PbSe (Fm-3m, NaCl type) by measurement -> melting point 1065 °C